Measured properties

composition	electron mobility (experimental) [cm²/(V s)]
ZnO (approximate, Hall, 300 K)	200
SiC (P63mc, 6H, n-type, donor concentration 1e16 cm-3, Hall, 298 K)	400
Cu (from Hall constant and resistivity, Hall)	39
GaN (P63mc, wurtzite, bulk material)	1000
CdTe (2e+18 carriers per cm³, n-type, iodine-doped, Hall, 298 K)	550
Al0.70Ga0.30N (film, 3.3e+19 carriers per cm³, Si-doped, 6.0e19 cm-3 Si, 298 K)	25
In0.72Ga0.28As0.60P0.40 (film, 9.8e+17 carriers per cm³, Ge-doped n-type LPE layer, nominal composition, Hall, 77 K)	1400
In2O3 (undoped, vapour-grown, n = 1.2-1.5e19 cm-3, Hall, 298 K)	110
GaSb (lightly doped, 300 K)	4000
TiS2 (Hall)	14
ZnO (film, 2.3e+20 carriers per cm³, Al-doped, RF sputtered at 200 W)	0.74
C (monolayer, graphene, suspended monolayer, 240 K)	120000
SnSe0.96Br0.04 (polycrystal, 1e+18 carriers per cm³, n-type, nominal composition, grain-boundary limited, Hall)	0.32
Al0.5Ga0.5N (film, 4.4e+18 carriers per cm³, n-type, Si-In co-doped)	74
Ga2O3 (7.8e+17 carriers per cm³, β, optical mobility from plasma broadening, taking m*=0.28; n-type, Sn-doped, along b)	51
GaAs (film, 7.7e+14 carriers per cm³, n-type, Ge-doped epitaxial layer, 300 K)	7500